Laboratory data

Mn3(AsO4)2 (298.15 K) | lab-measured | formation enthalpy -2366.3 kJ/mol
AlB12 (tetragonal) | lab-measured | formation enthalpy -201 kJ/mol